Values from experiment

When Ca0.15Zr0.85O1.85 (for O, 973 to 1373 K) is measured, the diffusion prefactor D0 is 0.01 cm²/s.
Researchers measured Si (interstitialcy mechanism, for Fe) and found that its diffusion prefactor D0 is 0.0062 cm²/s.